Reported measurements

[measured] CuO (300 K): heat capacity = 42.36 J/(mol K)
[measured] K2S2O8 (298 K): heat capacity = 213.09 J/(mol K)
[measured] MgO: heat capacity = 41.12 J/(mol K)
[measured] Si (diamond, 300 K): heat capacity = 20 J/(mol K)
[measured] Li (bcc, 293 K): heat capacity = 23.03 J/(mol K)
[measured] Ag (mean over 0 to 100 °C, 273 to 373 K): heat capacity = 25.9 J/(mol K)
[measured] Na2CrO4 (298 K): heat capacity = 142.13 J/(mol K)
[measured] BaCl2(H2O)2 (298 K): heat capacity = 155.2 J/(mol K)